{"formula": "CaFeSbAs2O7 (I41/a, stenhuggarite)", "source": "experimental", "unit cell": "a = 16.144 Å, c = 10.706 Å"}
{"formula": "BaHBr (P4/nmm, PbFCl type)", "source": "experimental", "unit cell": "a = 4.564 Å, c = 7.428 Å"}